Laboratory data

Experiment gives Cu2O (film, direct, 90 nm thick film, average of three samples, Tauc plot) an optical gap of 2.37 eV.
Experiments find that TiO2 (P42/mnm, powder, rutile, direct Tauc plot, phase assigned within multiphase powder, diffuse reflectance Tauc plot) has an optical gap of 3.02 eV.
Experiments find that Si (amorphous, film, hydrogenated a-Si:H, annealed state, sample 200A) has an optical gap of 1.8 eV.
Experiments find that WO3 (powder, monoclinic, calcined at 400 °C) has an optical gap of 2.39 eV.
Experiment gives Cu2O (film, indirect transition fit, thin anodic passive film on Cu, photocurrent spectroscopy) an optical gap of 2.3 eV.
Experiments find that Mo0.8W0.2S2 (monolayer, A exciton emission peak, exfoliated monolayer, photoluminescence) has an optical gap of 1.82 eV.
Experiment gives Zn0.92Ni0.08O (film, nominal 8% Ni doping, Tauc plot) an optical gap of 3.22 eV.
Experiments find that Mn2V2O7 (film, indirect, Tauc plot) has an optical gap of 1.62 eV.
Experiment gives AgInSe2 (film, chalcopyrite, direct allowed, evaporated at 523 K substrate, 12 nm crystallites, optical absorption) an optical gap of 1.22 eV.
Experiment gives TiO2 (I41/amd, film, anatase, Mn-doped, Mn/Ti 2 at.%, Tauc plot) an optical gap of 3.44 eV.
Experiments find that NiO (Fm-3m, rock salt, approximate; absorption threshold, optical reflectivity) has an optical gap of 4.0 eV.
Experiments find that Ga2O3 (β, absorption edge, E parallel to a, polarised optical transmission, along a, 298 K) has an optical gap of 4.57 eV.
Experiments find that CdS (P63mc, film, wurtzite, direct, nanocrystalline, chemical bath 1 h, annealed 300 C, Tauc plot) has an optical gap of 2.25 eV.
Experiments find that Zn3N2 (film, direct transition assumed, optical absorption) has an optical gap of 1.52 eV.
Experiments find that Fe2O3 (R-3c, film, hematite, UV-vis Tauc plot) has an optical gap of 2.1 eV.
Experiment gives ZnO (P63mc, film, wurtzite, direct, annealed at 600 °C, Tauc plot and derivative) an optical gap of 3.21 eV.
Experiment gives ZnS (film, cubic, layer in ZnSe/ZnS bilayer film, optical absorption) an optical gap of 3.65 eV.
Experiments find that CeOs4As12 (filled skutterudite, optical) has an optical gap of 0.05 eV.
Experiments find that Si (amorphous, film, hydrogenated a-Si:H, about 10 at% H) has an optical gap of 1.75 eV.
Experiments find that YbFeO3 (orthorhombic) has an optical gap of 2.1 eV.
Experiments find that Ga2O3 (β, light polarised parallel to [100], along [100]) has an optical gap of 4.59 eV.
Experiments find that La2O3 (Ia-3, film, C-form, onset of strong absorption, UV absorption edge) has an optical gap of 5.6 eV.
Experiment gives Cs2Hg6S7 (direct, from alpha^2 extrapolation, optical absorption) an optical gap of 1.63 eV.
Experiment gives CaTaO2N (powder, approximate absorption onset, UV-Vis reflectance, 298 K) an optical gap of 2.48 eV.